Reported measurements

When Pb2Cu(AsO4)(SO4)(OH) (arsentsumebite) is measured, the unit cell is a = 8.85 Å, b = 5.92 Å, c = 7.84 Å.
When CaCl2(H2O)6 is measured, the unit cell is a = 7.88 Å, c = 3.92 Å.